The band gap of MoC0.5B0.5 is 0 eV, as it is metallic.

What is the band gap of lithium triborate? It is about 7.78 eV.